[experimental] Pt (older Pb reference scale, 100 K): Seebeck coefficient = 4.29 μV/K
[experimental] Ni0.747Al0.253 (polycrystal, nominal composition, 300 K): Seebeck coefficient = 3.8 μV/K
[experimental] KTaO3 (Pm-3m, 3.5e+17 carriers per cm³, perovskite, n-type, oxygen-deficient; printed without sign, 298 K): Seebeck coefficient = -550 μV/K
[experimental] Tl2Ba2CaCu1.88Co0.12O8 (ceramic, Tl-2212, nominal cations, 300 K): Seebeck coefficient = 7.1 μV/K
[experimental] Ge0.8Mn0.1Sb0.1Te (1.4e+21 carriers per cm³, p-type, nominal composition, 298 K): Seebeck coefficient = 142.96 μV/K
[experimental] Bi (along c, 273 K): Seebeck coefficient = -109.6 μV/K
[experimental] Os (300 K): Seebeck coefficient = -4.4 μV/K
[experimental] RhB1.1 (boron content approximate): Seebeck coefficient = 0.6 μV/K
[experimental] K0.01Sn0.99Se (polycrystal, 9.2e+18 carriers per cm³, p-type, perpendicular to pressing direction, 773 K): Seebeck coefficient = 421.4 μV/K
[experimental] Mo (older Pb reference scale, 1000 K): Seebeck coefficient = 17.16 μV/K
[experimental] CuCr2Se4 (Fd-3m, polycrystal, spinel, hot-pressed, >90% dense, 298 K): Seebeck coefficient = 25 μV/K
[experimental] FeSi2 (β, n-type, grown from Zn solvent, peak value, approximate, 5e18 cm-3 carriers at 300 K, along [011], 70 K): Seebeck coefficient = -2100 μV/K
[experimental] NbC (298 K): Seebeck coefficient = -4 μV/K
[experimental] Zr (older Pb reference scale, 150 K): Seebeck coefficient = 7.5 μV/K
[experimental] TiN0.97: Seebeck coefficient = -7.7 μV/K
[experimental] Os (1000 K): Seebeck coefficient = -6.3 μV/K